Measured properties

Experiment gives CaNaBeSi2O6F (leucophanite) a unit cell of a = 7.401 Å, b = 7.42 Å, c = 9.939 Å.
Experiment gives NdNi4B (orthorhombic, 298 K) a unit cell of a = 5.057 Å, b = 6.98 Å, c = 26.271 Å.
Experiment gives In2Se3 (P63mc, α, 298 K) a unit cell of a = 4.025 Å, c = 19.235 Å.
Experiments find that Ag3Pb10Sb11S28 (owyheeite, monoclinic) has a unit cell of a = 4.104 Å, b = 27.314 Å, c = 22.937 Å.
Experiment gives SmBa2Cu3O6.9 (powder, 293 K) a unit cell of a = 3.861 Å, b = 3.894 Å, c = 11.716 Å.
Experiments find that Eu0.85La0.15FeAs2 (112-type, P21/m) has a unit cell of a = 3.98 Å, b = 3.9 Å, c = 10.643 Å.
Experiment gives WO2 (δ, monoclinic, distorted rutile type) a unit cell of a = 5.56 Å, b = 4.88 Å, c = 5.55 Å.
Experiment gives Tl1.83Ba2CuO6 (I4/mmm, tetragonal Tl-2201, oxygen content 6+delta; annealed in 3 atm O2) a unit cell of a = 3.851 Å, c = 23.12 Å.
Experiment gives La2Si2O7 (powder, orthorhombic P212121) a unit cell of a = 5.41 Å, b = 13.17 Å, c = 8.76 Å.
Experiment gives NiS2 (Pa-3, vaesite) a unit cell of a = 5.668 Å.
Experiments find that KNiCrF6 (powder, cubic) has a unit cell of a = 10.18 Å.
Experiments find that Cd0.1Fe1.9SnS4 has a unit cell of a = 10.35 Å.
Experiment gives MoC (Fm-3m, film, B1, sputtered, highest-Tc composition, C content not exactly stoichiometric) a unit cell of a = 4.31 Å.
Experiment gives TiS2 (pristine layered TiS2 before intercalation) a unit cell of c = 5.69 Å.
Experiment gives Na2Zr(PO4)(CO3)(OH)(H2O)2 (voggite) a unit cell of a = 12.261 Å, b = 6.561 Å, c = 11.757 Å.
Experiments find that PdBi2 (froodite) has a unit cell of a = 12.74 Å, b = 4.29 Å, c = 5.71 Å.
Experiments find that Pa (I4/mmm, α-Pa type) has a unit cell of a = 3.945 Å, c = 3.242 Å.
Experiment gives FeAl (Pm-3m, CsCl type (B2)) a unit cell of a = 2.905 Å.
Experiments find that Ce3.33Ga6S14 (melilite type) has a unit cell of a = 9.29 Å, c = 6.01 Å.
Experiment gives CdTl2Se4 (hexagonal, 298 K) a unit cell of a = 4.28 Å, c = 6.67 Å.
Experiments find that In (293 K) has a unit cell of a = 4.594 Å, c = 4.951 Å.
Experiments find that YTaO4 (M-fergusonite, I2) has a unit cell of b = 10.893 Å, c = 5.056 Å.
Experiment gives NpFe4P12 (Im-3, filled skutterudite) a unit cell of a = 7.77 Å.
Experiment gives Nb2C (α, orthorhombic ζ-Fe2N type superstructure, larger cell with doubled axes) a unit cell of a = 12.36 Å, b = 10.855 Å, c = 4.968 Å.